[experimental] BaFCl (tetragonal, 291 K): density = 4.51 g/cm³
[experimental] Nd2PdO4 (I4/mmm, powder, X-ray density): density = 7.654 g/cm³
[experimental] CaHI (P4/nmm, PbFCl type): density = 3.76 g/cm³
[experimental] Li2PdF6 (Na2SnF6 type): density = 4.02 g/cm³
[experimental] Zr (hcp, 288 K): density = 6.507 g/cm³
[experimental] Ga (printed as specific gravity): density = 5.904 g/cm³
[experimental] AuSn2 (specific gravity of alloy at this composition, 296.9 K): density = 10.168 g/cm³
[experimental] B (α', tetragonal): density = 2.31 g/cm³